Measured properties

Researchers measured Ni13P3Sn8 (Ni13P3Sn8 type, triclinic) and found that its unit cell is a = 6.487 Å, b = 21.667 Å, c = 13.363 Å.